Cu2Ca2Si3O10(H2O)2 (kinoite, Cu(2) site, to O, square-planar bond, for Cu-O) | experimental | bond length 1.97 Å
ThOTe (P4/nmm, PbFCl type, for Th-O) | experimental | bond length 2.46 Å
BaTi0.9Zr0.1O3 (ceramic, tetragonal, shorter of two Ti-O distances, for Ti-O) | experimental | bond length 1.999 Å
La1.9Bi0.1Cu0.5Mn1.5O6 (Pnma, powder, orthorhombic perovskite, Mn(Cu)-O2 shorter, mixed Mn/Cu site, for Mn-O, 298 K) | experimental | bond length 1.9838 Å